Values from experiment

C0.8H0.2 (amorphous, film, a-C:H, 84% sp3, Tauc extrapolation) | experimental | optical gap 1.6 eV
PbSe (probably low, optical) | experimental | optical gap 0.16 eV